Measured properties

- Si (donor, atomic configuration uncertain, for Au): defect level above the valence band (measured) 0.35 eV
- Ge (attributed to donor impurity + two vacancies complex, irradiated, for As-divacancy complex): defect level above the valence band (measured) 0.1 eV
- Cd0.9Mn0.1Te (shallow acceptor, for As): defect level above the valence band (measured) 0.12 eV
- Si (donor, substitutional, for Cu): defect level above the valence band (measured) 0.22 eV
- CdTe (acceptor, neutral vacancy, for Cd vacancy): defect level above the valence band (measured) 0.06 eV
- GaAs (0/- transition, for Ga antisite): defect level above the valence band (measured) 0.077 eV
- GaAs (acceptor, Cu-related, tentatively Cu on Ga site, for Cu): defect level above the valence band (measured) 0.156 eV
- Si (interstitial, 0/+ transition, emission activation energy, for Fe): defect level above the valence band (measured) 0.43 eV
- Si (charge transition (+/++), for vacancy): defect level above the valence band (measured) 0.13 eV
- GaAs (acceptor, neutral to singly ionized (0/-), substitutional Ga site, for Mn): defect level above the valence band (measured) 0.11 eV
- Si (for C interstitial): defect level above the valence band (measured) 0.29 eV
- GaN (deep acceptor, N site, for C): defect level above the valence band (measured) 0.9 eV